formula & method & refractive index \\
\hline
SiC (P63mc, at 500 nm, 6H, along c, 298 K) & experiment & 2.732 \\
CaS2O3(H2O)6 (at 589 nm, triclinic) & experiment & 1.56 \\
CaSi3Al2O10(H2O)2 (at 589 nm, metascolecite, mean index, partly dehydrated scolecite) & experiment & 1.523 \\
CsI (transparent range, rounded) & experiment & 1.7 \\
Ca(OCl)2 (at 589 nm, middle principal value) & experiment & 1.55 \\
K3Cr(CN)6 (at 589 nm, middle principal value, 298 K) & experiment & 1.5244 \\
KMgSO4Cl(H2O)2.75 (C2/m, at 589 nm, kainite, middle principal value) & experiment & 1.505 \\
LiNbO3 (at 3.189e+06 nm, microwave, at 94 GHz, in the basal plane) & experiment & 6.7 \\